Researchers measured K2Pt(NO2)4Cl2 (isomer with Cl trans to Cl, least principal value) and found that its refractive index is 1.716. When TiO2 (P42/mnm, at 607 nm, rutile, along c, 298 K) is measured, the refractive index is 2.8842. When Ge (at 5000 nm, 298 K) is measured, the refractive index is 4.0151. When Zn4(PO4)2(OH)2(H2O)3 (P21/c, at 589 nm, spencerite, greatest principal value) is measured, the refractive index is 1.606. Researchers measured GaAs (at 652.5 nm, 298 K) and found that its refractive index is 3.8. Researchers measured Rb2Zn(SO4)2(H2O)6 (at 656 nm, monoclinic, least principal value) and found that its refractive index is 1.4811. When BaSO4 (powder, rounded single value) is measured, the refractive index is 1.6. Researchers measured BaTiO3 (at 670 nm, tetragonal (4mm), in the basal plane) and found that its refractive index is 2.42. Researchers measured Na2H2P2O7(H2O)6 (at 589 nm, anisotropic crystal) and found that its refractive index is 1.4645. When Na2Mg4Mn12As2Si12O43(OH)6 (at 589 nm, johninnesite, least principal value) is measured, the refractive index is 1.6742. Researchers measured KIO3 (at 589 nm, middle principal value) and found that its refractive index is 1.8317. Researchers measured Na2SiO3 (amorphous, at 589 nm) and found that its refractive index is 1.52. When NaAl2(AlSi3O10)(OH)2 (at 589 nm, paragonite, single value) is measured, the refractive index is 1.6. When LiTaO3 (at 700 nm, in the basal plane) is measured, the refractive index is 2.1652. When TeO2 (at 633 nm, circularly polarised light) is measured, the refractive index is 2.26. When Al2O3 (sapphire, blue LED context) is measured, the refractive index is 1.78.